- ZnS (F-43m, at 4133 nm, cubic): refractive index (lab-measured) 2.2529
- CaF2 (Fm-3m, at 750 nm, fluorite): refractive index (lab-measured) 1.4311
- BeO (long-wavelength limit, n infinity): refractive index (lab-measured) 1.679
- FeWO4 (P2/c, at 589 nm, ferberite, least principal value): refractive index (lab-measured) 2.255
- Ca3(PO4)2 (at 589 nm, whitlockite, greatest principal value): refractive index (lab-measured) 1.629
- Na3AlF6 (film, cryolite, coating material): refractive index (lab-measured) 1.36
- Ca4Si6O15(OH)2(H2O)3 (at 589 nm, gyrolite, natural mineral, about 2% Al2O3, along c): refractive index (lab-measured) 1.535
- As40S30Se30 (amorphous, film, at 632.8 nm, after light exposure, film under 100 nm thick): refractive index (lab-measured) 2.94
- Mg5(OH)2(H2O)4Si8O20(H2O)4 (C2/m, at 589 nm, palygorskite, greatest principal value): refractive index (lab-measured) 1.55
- Al2O3 (R-3c, at 142 nm, corundum, in the basal plane, 298 K): refractive index (lab-measured) 2.753
- Al3(UO2)4(PO4)4(OH)5(H2O)5 (at 589 nm, triangulite, middle principal value): refractive index (lab-measured) 1.665
- Cu (at 250 nm): refractive index (lab-measured) 1.4
- KB5O8(H2O)4 (at 650 nm, along a, 298 K): refractive index (lab-measured) 1.4839
- CaFe(SiO3)2 (at 589 nm, middle principal value): refractive index (lab-measured) 1.7318
- PbMoO4 (I41/a, at 589 nm, wulfenite, scheelite type, in the basal plane): refractive index (lab-measured) 2.404
- SrTiO3 (at 589 nm, fabulite): refractive index (lab-measured) 2.409
- SiO2 (amorphous, at 660 nm, fused quartz, 298 K): refractive index (lab-measured) 1.455
- YVO4 (at 1064 nm, along c, 300 K): refractive index (lab-measured) 2.168
- Be2(BO3)(OH)(H2O) (at 589 nm, berborite, in the basal plane): refractive index (lab-measured) 1.58
- ThO2 (film, at 400 nm, 74.3 nm thick film): refractive index (lab-measured) 1.864
- NaNd(SO4)2(H2O) (at 589 nm, greatest principal value): refractive index (lab-measured) 1.62
- ZnCs2(SO4)2(H2O)6 (at 589 nm, greatest principal value, 298 K): refractive index (lab-measured) 1.5093
- SiO2 (amorphous, fused silica): refractive index (lab-measured) 1.47
- MgF2 (ceramic, at 3000 nm, hot-pressed): refractive index (lab-measured) 1.36